Band gap
- Ce2CoIn8: 0 eV
- Ce7Rh3: 0 eV